Laboratory data

MnS (polycrystal, α, polished pressed powder) | experimental | static permittivity 20